Measured properties

Experiments find that Zn (669 K) has a mean surface energy of 0.868 J/m².
Experiment gives Ni (in ultra high vacuum or helium) a mean surface energy of 1.86 J/m².
Experiment gives Al2O3 (polycrystal, uncertainty about 30%, Co auxiliary liquid, 1923 K) a mean surface energy of 0.75 J/m².
Experiment gives Fe (solid, at elevated temperature) a mean surface energy of 2 J/m².
Experiments find that CaCO3 has a mean surface energy of 0.23 J/m².
Experiment gives Al2O3 (powder, approximate) a mean surface energy of 1 J/m².
Experiment gives Au (in vacuum, 1193 to 1293 K) a mean surface energy of 1.45 J/m².
Experiment gives Fe2O3 a mean surface energy of 1.357 J/m².
Experiment gives Ta (solid-vapor, at the melting point) a mean surface energy of 2.5 J/m².
Experiment gives Ag (polycrystal, mean over temperature range, 923 to 1123 K) a mean surface energy of 1.14 J/m².
Experiments find that Cu (in He or H2, 1173 K) has a mean surface energy of 1.65 J/m².
Experiments find that Ti (1873 K) has a mean surface energy of 1.67 J/m².